How wide is the band gap in Li2MgSnSe4? It's 2.62 eV. The accepted value for the band gap of Mg3Al2Si3O12 is 8.7 eV.